Measured properties

Gd3Ni7B2 (P63/mmc, for Gd) | measured | effective paramagnetic moment 7.62 μB
FeAl2O4 (spinel, for Fe) | measured | effective paramagnetic moment 5.32 μB
MnSe (Fm-3m, rock salt, for Mn) | measured | effective paramagnetic moment 5.7 μB
MnS (β, for Mn) | measured | effective paramagnetic moment 5.82 μB
Dy (metal, for Dy) | measured | effective paramagnetic moment 10.65 μB
ErCu4Al (P6/mmm, CaCu5 type, for Er) | measured | effective paramagnetic moment 9.84 μB
U3Si5 (P6/mmm, AlB2 type, for U) | measured | effective paramagnetic moment 3.4 μB
Mn2GeO4 (Pnma, powder, α, olivine, Curie-Weiss fit above 60 K, for Mn) | measured | effective paramagnetic moment 5.85 μB
CeCd2 (P6/mmm, AlB2 type, for Ce) | measured | effective paramagnetic moment 2.18 μB
AlDyNi (P-62m, polycrystal, Fe2P type, for Dy) | measured | effective paramagnetic moment 10.88 μB
TmPtSn (P-62m, Fe2P type, for Tm) | measured | effective paramagnetic moment 7.93 μB
CrO4(NH3)3 (for Cr) | measured | effective paramagnetic moment 2.94 μB